Experimental results

Co | experimental | elastic constant C44 75 GPa